Experimental results

compound & method & unit cell \\
\hline
Sn17Zn7P22I8 (clathrate-I) & experiment & a = 10.846 Å \\
YPtAs (P63/mmc, AlB2-derivative) & experiment & a = 4.25 Å, c = 15.165 Å \\